- Be ((0001) face): work function (measured) 5.1 eV